In the laboratory, Nd2CuO4 (approximate, Cu sublattice ordering) shows a Néel temperature of 250 K.
In the laboratory, Bi2Fe4O9 shows a Néel temperature of 265 K.
In the laboratory, ErMnAl (Fd-3m, MgCu2 type) shows a Néel temperature of 15 K.
According to lab measurements, Co(IO3)2(H2O)2 has a Néel temperature of 0.362 K.